Experimental results

## Sm (295 K)
Lab-measured results
resistivity: 99 μΩ cm

## Cs (300 K)
Lab-measured results
resistivity: 21 μΩ cm